{"formula": "CaF2 (Fm-3m, at 435.834 nm, fluorite, natural crystal, 297 K)", "source": "experimental", "refractive index": 1.4395}
{"formula": "KAlSi3O8 (at 589 nm, microcline, mean index, amazonite variety)", "source": "experimental", "refractive index": 1.53}
{"formula": "NH4H2PO4 (at 1500 nm, along c)", "source": "experimental", "refractive index": 1.461}
{"formula": "Ca3Al2O6 (Pm-3m, at 589 nm, cubic)", "source": "experimental", "refractive index": 1.71}